Measured properties

By experiment, one obtains for Fe2(SO4)3 (at 589 nm, h, least principal value) a refractive index of 1.746.

Measurements on Cd3(SO4)3(H2O)8 (at 589 nm, middle principal value) yield a refractive index of 1.565.

By experiment, one obtains for ZrO2 (film, at 350 nm) a refractive index of 2.15.

By experiment, one obtains for K68Na13Ca36Ba1.5(AlO2)152(SiO2)520(H2O)700 (at 589 nm, paulingite, 296 K) a refractive index of 1.473.

Measurements on LiAlSi2O6 (at 589 nm, spodumene, natural gem, least principal value) yield a refractive index of 1.65.

Measurements on ZnSe (at 4000 nm) yield a refractive index of 2.4324.

By experiment, one obtains for PbO (film, at 580 nm) a refractive index of 2.6.

Measurements on LiNbO3 (at 633 nm, along c) yield a refractive index of 2.214.

Measurements on LiNbO3 (at 633 nm, along c) yield a refractive index of 2.201.

By experiment, one obtains for Na3Mn(PO4)(CO3) (at 589 nm, sidorenkite, least principal value) a refractive index of 1.521.

By experiment, one obtains for SrTiO3 (cubic perovskite) a refractive index of 2.38.

By experiment, one obtains for Mn(OH)2 (P-3m1, at 589 nm, pyrochroite, in the basal plane) a refractive index of 1.733.

Measurements on BeAl2O4 (Pnma, at 589 nm, chrysoberyl, synthetic, greatest principal value) yield a refractive index of 1.756.

By experiment, one obtains for Pt (at 632.8 nm) a refractive index of 2.3.

Measurements on Cr (at 550 nm) yield a refractive index of 3.12.

Measurements on NH4H2PO4 (at 589 nm, body-centered tetragonal, in the basal plane) yield a refractive index of 1.525.

By experiment, one obtains for Nb0.67Ti0.33 (at 2000 nm, non-annealed) a refractive index of 4.2.

By experiment, one obtains for SiO2 (amorphous, film, visible) a refractive index of 1.46.

By experiment, one obtains for SiC (at 589 nm, β) a refractive index of 2.65.

By experiment, one obtains for Yb3Al5O12 (Ia-3d, at 1060 nm, garnet) a refractive index of 1.83.

By experiment, one obtains for ZnO (wurtzite, in the basal plane) a refractive index of 2.008.

By experiment, one obtains for AlF3 (film, at 300 nm) a refractive index of 1.398.

Measurements on PbF2 (film, at 300 nm) yield a refractive index of 1.98.

Measurements on TiO2 (I41/amd, film, at 400 nm, anatase, sol-gel film annealed at 450 C) yield a refractive index of 2.5.